According to lab measurements, RbFe11O17 (D5_6) has a unit cell of a = 5.93 Å. In the laboratory, MnSe2 (Pa-3, pyrite) shows a unit cell of a = 6.417 Å. In the laboratory, (NH4)4Mn9B2(OH)2(HPO4)4(PO4)6 shows a unit cell of a = 32.603 Å, b = 10.617 Å, c = 10.718 Å. In the laboratory, Ho(OH)2Cl (1s monoclinic) shows a unit cell of b = 3.61 Å. According to lab measurements, Cd5(PO4)3Br (P63/m, apatite) has a unit cell of a = 9.733 Å, c = 6.468 Å. According to lab measurements, V8C7 (P4332) has a unit cell of a = 8.34 Å. In the laboratory, Sr4Fe6O13 shows a unit cell of a = 11.103 Å, b = 18.924 Å, c = 5.572 Å. According to lab measurements, HoRh2 (Fd-3m, C15 Cu2Mg type) has a unit cell of a = 7.426 Å. In the laboratory, Lu2O3 (cubic) shows a unit cell of a = 10.37 Å. According to lab measurements, Rb4Ge2Se6 has a unit cell of a = 13.885 Å, b = 7.133 Å, c = 9.984 Å. In the laboratory, Ba3(P3O9)2(H2O)6 shows a unit cell of a = 7.547 Å, b = 11.975 Å, c = 13.068 Å. In the laboratory, CePO4 (P3121) shows a unit cell of a = 7.055 Å, c = 6.439 Å. According to lab measurements, Eu(NH2)2 (I41/amd, tetragonal) has a unit cell of a = 5.45 Å, c = 10.861 Å. In the laboratory, Sc4Fe4Ge6.6 (Zr4Co4Ge7 type) shows a unit cell of a = 13.296 Å, c = 5.235 Å. In the laboratory, Co (P63/mmc, hcp (A3), 293 K) shows a unit cell of a = 2.517 Å. In the laboratory, Ba3PrInS6 (R-3c, K4CdCl6 type) shows a unit cell of a = 12.12 Å, c = 13.98 Å. In the laboratory, LaGaO3 (R-3c, powder, rhombohedral, 1273 K) shows a unit cell of a = 5.599 Å. In the laboratory, Pb10(PO4)6F2 (apatite) shows a unit cell of a = 9.76 Å, c = 7.29 Å. In the laboratory, AgCuS (stromeyerite) shows a unit cell of a = 6.62 Å, b = 7.94 Å, c = 4.06 Å. According to lab measurements, H2O (ice Ih (hexagonal)) has a unit cell of a = 4.48 Å. According to lab measurements, CsOs2O6 (β-pyrochlore) has a unit cell of a = 10.149 Å. According to lab measurements, Ba4LaGe3SbSe13 (monoclinic) has a unit cell of a = 16.333 Å, b = 12.511 Å, c = 13.032 Å. According to lab measurements, Ce0.6Nd0.4Al2 has a unit cell of a = 8.04 Å. According to lab measurements, Mg2Ho (P63/mmc, MgZn2 type) has a unit cell of c = 9.764 Å. In the laboratory, NbN0.94 (Fm-3m, NaCl type) shows a unit cell of a = 4.388 Å. According to lab measurements, Co(OH)1.5Br0.5 (P-3m1, Cd(OH)2 type) has a unit cell of a = 3.23 Å, c = 5.91 Å. According to lab measurements, MnNiSi0.3Ge0.7 has a unit cell of a = 6.014 Å, b = 3.687 Å, c = 7.023 Å. In the laboratory, Na2Se (cF12) shows a unit cell of a = 6.81 Å. According to lab measurements, Se (monoclinic, monoclinic form with beta near 93 deg) has a unit cell of a = 12.85 Å, b = 8.07 Å, c = 9.31 Å. According to lab measurements, PrH1.39Te (powder, tetragonal, preliminary cell) has a unit cell of a = 4.42 Å, c = 9.05 Å. In the laboratory, Tm3Fe5O12 (Ia-3d, garnet) shows a unit cell of a = 12.352 Å. According to lab measurements, Li3Fe2(PO4)3 (γ, high-temperature phase, Pcan setting) has a unit cell of a = 8.592 Å, b = 12.129 Å, c = 8.637 Å.